Experiment gives GaAs ((100) face, MBE surface with additional adsorbed As, with Al) a Schottky barrier for electrons of 0.58 eV.

Experiments find that GaAs (n-type, highest reported value, with Ru, 300 K) has a Schottky barrier for electrons of 0.87 eV.

Experiments find that GaN (recessed anode on AlGaN/GaN diode, metal contacts GaN channel sidewall, with Cr, 298 K) has a Schottky barrier for electrons of 0.27 eV.

Experiments find that ZnO (in vacuum, with Ag) has a Schottky barrier for electrons of 0.68 eV.

Experiments find that InSb ((110) face, n-type, atomically clean or etched surface, with Au, 77 K) has a Schottky barrier for electrons of 0.17 eV.

Experiment gives GaN (n-type, Ni/Au contact, as-deposited, with Ni) a Schottky barrier for electrons of 0.622 eV.

Experiments find that ZnO ((0001) face, chemically cleaned, air-exposed, ideality factor 1.2, with Ag) has a Schottky barrier for electrons of 0.8 eV.

Experiment gives GaN (approximate, with Ni) a Schottky barrier for electrons of 0.8 eV.

Experiments find that InP (vacuum cleaved, with Au, 77 K) has a Schottky barrier for electrons of 0.56 eV.

Experiments find that ZnSe (n-type; average where reported values spread, with Mg, 300 K) has a Schottky barrier for electrons of 0.49 eV.

Experiment gives Ga2O3 (C2/m, (010) face, β, inhomogeneous barrier, methods disagree, with Au, 300 K) a Schottky barrier for electrons of 1.71 eV.

Experiments find that Si (n-type Si, lowest reported value, with ErSi2) has a Schottky barrier for electrons of 0.27 eV.

Experiment gives CdSe (vacuum-cleaved, with Ag) a Schottky barrier for electrons of 0.43 eV.

Experiment gives InP (n-type; average where reported values spread, with Ni, 300 K) a Schottky barrier for electrons of 0.32 eV.

Experiments find that SiC (P63mc, (0001) face, 6H, n-type, Si face, with Pd, 300 K) has a Schottky barrier for electrons of 1.26 eV.

Experiments find that Si (n-type, approximate, with MoSi2) has a Schottky barrier for electrons of 0.55 eV.

Experiments find that SiC (P63mc, 6H, n-type, with Au) has a Schottky barrier for electrons of 1.32 eV.

Experiment gives In5ZnO8.5 (amorphous, film, sputtered, In:Zn 5:1, nominal oxygen content, N2O plasma treated and O2 annealed, non-ideal diode, with Pt) a Schottky barrier for electrons of 0.45 eV.

Experiment gives Si ((111) face, intimate contact on vacuum-cleaved surface, with Al) a Schottky barrier for electrons of 0.7 eV.

Experiment gives GaAs (n-type, approximate, with In0.9Sn0.1O) a Schottky barrier for electrons of 0.9 eV.

Experiment gives Si (with RhSi) a Schottky barrier for electrons of 0.69 eV.

Experiments find that ZnO ((000-1) face, low defect density, remote oxygen plasma cleaned, ideality factor 1.36, with Ir) has a Schottky barrier for electrons of 0.64 eV.

Experiment gives Ge (with Al, 300 K) a Schottky barrier for electrons of 0.48 eV.

Experiments find that Ta2O5 (film, assuming tunnelling mass 0.5 m0; PECVD film, thin WO2.9 layer at interface, with W) has a Schottky barrier for electrons of 1.32 eV.

Experiments find that SiC (P63mc, 4H, n-type, before anneal, with WN) has a Schottky barrier for electrons of 0.91 eV.

Experiment gives GaAs (n-type, with ScAs) a Schottky barrier for electrons of 0.81 eV.

Experiment gives GaAs (n-type, with Be) a Schottky barrier for electrons of 0.82 eV.

Experiment gives GaAs ((100) face, sputtered and/or annealed clean surface, with Ta) a Schottky barrier for electrons of 0.7 eV.

Experiment gives Si (n-type, with RhSi) a Schottky barrier for electrons of 0.74 eV.

Experiments find that InP ((110) face, n-type, clean UHV-cleaved surface, with Au) has a Schottky barrier for electrons of 0.43 eV.

Experiments find that GaAs ((100) face, n-type, CE surface, with Ag, 300 K) has a Schottky barrier for electrons of 1.05 eV.

Experiments find that Ge ((100) face, n-type, ideality factor 1.49, with NiGe) has a Schottky barrier for electrons of 0.5 eV.